According to lab measurements, TiC (sample density 4.5 g/cm3, 293 K) has a thermal conductivity of 30 W/(m K).
According to lab measurements, Ge (673 K) has a thermal conductivity of 24.44 W/(m K).